Laboratory data

composition, source, zone-centre TO phonon [meV]
CuI, measured, 16.5
"PbS (Fm-3m, cubic)", measured, 8.2
"GaN (P63mc, wurtzite)", measured, 69.4
"GaSb (F-43m, zincblende, 300 K)", measured, 26.8
"CuBr (F-43m, zincblende, 4 K)", measured, 16.8
"TlCl (Pm-3m, CsCl type, 4 K)", measured, 7.5
"ZnSe (zincblende, 4 K)", measured, 26.4
"PbTe (Fm-3m, cubic)", measured, 3.9
"CdS (P63mc, wurtzite, 4 K)", measured, 30
GaP, measured, 45.1
InSb (4 K), measured, 22.9
GaP (573 K), measured, 44.5
GaAs (300 K), measured, 32.5
Ge (quoted as optical-phonon energy), measured, 37
"Ga0.27In0.73P0.40As0.60 (F-43m, zincblende, TO1 mode of alloy)", measured, 40